Researchers measured ZnSiAs2 (I-42d, chalcopyrite, 298 K) and found that its unit cell is a = 5.61 Å.